Laboratory data

Experiment gives RbMnF4(H2O) (canted, weak ferromagnetism) a Néel temperature of 8.5 K. Experiments find that Gd2NiB10 (Pbam) has a Néel temperature of 33 K. Experiment gives PrSn3 (Pm-3m, cubic) a Néel temperature of 8.6 K. Experiment gives CuO (paramagnetic to noncollinear spiral antiferromagnetic; collinear below 213 K) a Néel temperature of 230 K.